Experimental results

compound, source, Curie temperature [K]
La(Fe0.88Si0.12)13, measured, 195